Nd2S3 (298.15 K) | lab-measured | standard entropy 185.2 J/(mol K)